Measured properties

composition & method & magnetic order \\
\hline
Pr0.6Ca0.4MnO3 (charge-ordered, zero field) & experiment & antiferromagnetic \\
EuTe (zero applied field) & experiment & antiferromagnetic \\
Na0.33V2O5 (β) & experiment & antiferromagnetic \\
Pr2Cu2Mg (P4/mbm, Mo2FeB2 type) & experiment & ferromagnetic \\
EuErCuS3 (Pnma, Eu2CuS3 type) & experiment & ferrimagnetic \\
Fe2O3 (γ (maghemite), defect spinel) & experiment & ferrimagnetic \\
GdIn3 (Pm-3m, AuCu3 type) & experiment & antiferromagnetic \\
Sm0.5Ca0.5Mn0.85Co0.15O3 & experiment & ferrimagnetic \\